Experimental results

compound	superconducting temperature (measured) [K]
LaFe0.94Co0.06AsO (P4/nmm, ZrCuSiAs type)	13
HfV2 (Laves phase)	9.2
Nb0.9967N0.0033 (N in solid solution, quenched from 1200 C)	9.1
PbMo6S8 (rhombohedral, Mo3Se4-derived)	15
Nb0.75Zr0.25 (β solid solution, quenched, before annealing)	11
Pd1.25Te2	2.2
UAl2Ge2	1.6
Nd1.85Ce0.15CuO4 (film, onset)	22
Nb (film, cathodic arc film on MgO)	9.4
La	4.7
Pb (zero resistance)	7.2
V0.5Ti0.45Ta0.05 (β, bcc)	7